{"formula": "Ta (initial density of shock-compression samples)", "source": "measured", "density [g/cm³]": 16.65}
{"formula": "CuInS2 (I-42d, tetragonal)", "source": "measured", "density [g/cm³]": 4.73}
{"formula": "GeO2 (hexagonal, 298 K)", "source": "measured", "density [g/cm³]": 4.23}
{"formula": "Ca", "source": "measured", "density [g/cm³]": 1.57}
{"formula": "Fe5Sb4O12S (P42/mbc, apuanite)", "source": "measured", "density [g/cm³]": 5.23}
{"formula": "P4S4 (C2/c, α)", "source": "measured", "density [g/cm³]": 2.26}
{"formula": "Ca7Ba6(CO3)13 (benstonite)", "source": "measured", "density [g/cm³]": 3.6}
{"formula": "KAuF4 (I4/mcm, powder, KBrF4 type, X-ray density)", "source": "measured", "density [g/cm³]": 5.07}
{"formula": "KCl0.402Br0.598 (298 K)", "source": "measured", "density [g/cm³]": 2.473}
{"formula": "HfGa0.1Sb0.9 (cubic, X-ray density from lattice parameter)", "source": "measured", "density [g/cm³]": 11.313}
{"formula": "P (amorphous, black)", "source": "measured", "density [g/cm³]": 2.25}
{"formula": "Pt (Fm-3m, fcc, X-ray density, 298 K)", "source": "measured", "density [g/cm³]": 21.46}
{"formula": "CdF2", "source": "measured", "density [g/cm³]": 6.34}
{"formula": "CaMgSi2O6 (diopside, mean value for mineral)", "source": "measured", "density [g/cm³]": 3.27}
{"formula": "Fe2O3 (R-3c, rhombohedral, 300 K)", "source": "measured", "density [g/cm³]": 5.2749}
{"formula": "SiO2 (low-temperature cristobalite (tetragonal))", "source": "measured", "density [g/cm³]": 2.34}
{"formula": "NaI (280 K)", "source": "measured", "density [g/cm³]": 3.6789}
{"formula": "WC (ceramic, typical value)", "source": "measured", "density [g/cm³]": 15.5}
{"formula": "Ge3N4 (P31c, α)", "source": "measured", "density [g/cm³]": 5.25}
{"formula": "Na3PO4(H2O)12 (298 K)", "source": "measured", "density [g/cm³]": 1.64}
{"formula": "CsBr (Pm-3m, CsCl type)", "source": "measured", "density [g/cm³]": 4.43}
{"formula": "La (hcp)", "source": "measured", "density [g/cm³]": 6.17}
{"formula": "BeO (pore-free)", "source": "measured", "density [g/cm³]": 3}
{"formula": "TiS2 (P-3m1, CdI2 type)", "source": "measured", "density [g/cm³]": 3.242}